Reported measurements

According to lab measurements, KBaFe2(PO4)3 (P213, powder, langbeinite type, Fe(1)-O(2), for Fe-O, 4.2 K) has a bond length of 2.014 Å.
In the laboratory, Zn2NaP3O10(H2O)9 (mean over all PO4 tetrahedra, for P-O) shows a bond length of 1.544 Å.
In the laboratory, KAu(NO3)4 (mean Au-O length in the square-planar tetranitratoaurate ion, for Au-O) shows a bond length of 2 Å.
In the laboratory, CoP (Pnma, MnP type, metal-metal distance, for Co-Co) shows a bond length of 2.678 Å.